Experimental results

## MnTe (hexagonal)
Lab-measured results
Néel temperature: 307 K

## ErAs
Lab-measured results
Néel temperature: 3.03 K

## Gd3Co (metamagnetic)
Lab-measured results
Néel temperature: 127 K

## UAgCu4
Lab-measured results
Néel temperature: 18.15 K